Reported measurements

[measured] B4C (B 1s, B-C bond, in pyrolysed adhesive, for B): core-level binding energy = 188 eV